Experimental results

## AgAsS2 (at 589 nm, biaxial form, greatest principal value)
Experimental results
refractive index: 2.6

## Mg6Si4O10(OH)8 (at 589 nm, antigorite, Fe-free end, middle principal value)
Experimental results
refractive index: 1.551

## LiNbO3 (R3c, at 420 nm, 0.5 wt% MgO added, in the basal plane, 298 K)
Experimental results
refractive index: 2.4144

## SiO2 (at 670.8 nm, quartz, in the basal plane)
Experimental results
refractive index: 1.5415

## VSi2 (P6222, at 399.9 nm, C40, in the basal plane)
Experimental results
refractive index: 3.593

## Cu (at 365 nm, bulk sample)
Experimental results
refractive index: 1.0719

## SiO2 (quartz, approximate reading, cat's-eye gem)
Experimental results
refractive index: 1.55

## LiNbO3 (at 300000 nm, in the basal plane)
Experimental results
refractive index: 7.19

## Ca3Al2(SiO4)3 (at 589 nm, garnet (grossularite))
Experimental results
refractive index: 1.74

## Na2Ti2Si2O9 (at 589 nm, ramsayite, anisotropic crystal)
Experimental results
refractive index: 2.01

## Na3AsO4(H2O)12
Experimental results
refractive index: 1.457

## Pt(NH3)2Cl2 (isomer with NH3 trans to NH3, least principal value)
Experimental results
refractive index: 1.706

## TiO2 (P42/mnm, film, rutile, approximate, visible, Ti film oxidised at 420 C)
Experimental results
refractive index: 2.7

## CuCl (at 769.9 nm, 298 K)
Experimental results
refractive index: 1.941

## La3Ga5SiO14 (typical value, in the basal plane)
Experimental results
refractive index: 1.9

## ZrSiO4 (at 589 nm, zircon, birefringent)
Experimental results
refractive index: 1.923

## Pb5(VO4)3Cl (at 436 nm, vanadinite, in the basal plane)
Experimental results
refractive index: 2.628

## SbSI (typical value, middle principal value)
Experimental results
refractive index: 3.2

## ZnS (F-43m, at 1240 nm, cubic)
Experimental results
refractive index: 2.2795

## Pt (at 800 nm)
Experimental results
refractive index: 2.8

## NaBr(H2O)2 (at 589 nm, monoclinic, greatest principal value)
Experimental results
refractive index: 1.5252

## BPO4 (at 589 nm, in the basal plane)
Experimental results
refractive index: 1.5947

## Si (at 1529.5 nm, 299 K)
Experimental results
refractive index: 3.4795

## Li2B4O7 (at 1100 nm, tetragonal, along c, 293 K)
Experimental results
refractive index: 1.5422

## Ca10(PO4)6Cl2 (at 589 nm, chlorapatite, natural mineral, along c)
Experimental results
refractive index: 1.665

## NaAlSi2O6(H2O) (at 589 nm, analcime, single value)
Experimental results
refractive index: 1.49

## SiO2 (amorphous, film)
Experimental results
refractive index: 1.4649

## K2Fe(SO4)2(H2O)6 (at 589 nm, monoclinic, middle principal value)
Experimental results
refractive index: 1.482

## LiNbO3 (at 750 nm, along c)
Experimental results
refractive index: 2.1804

## BP (F-43m, at 632.8 nm, zincblende, 298 K)
Experimental results
refractive index: 3

## K3Cr(CN)6 (P21/c, at 589 nm, middle principal value)
Experimental results
refractive index: 1.5244

## Ca(UO2)4(AsO4)2(OH)4(H2O)6 (Cmcm, at 589 nm, arsenuranylite, middle principal value)
Experimental results
refractive index: 1.761